Experimental results

compound & method & vacancy migration energy [kJ/mol] \\
\hline
AgBr (for Ag) & experiment & 30 \\
CsCl (for Cs) & experiment & 61 \\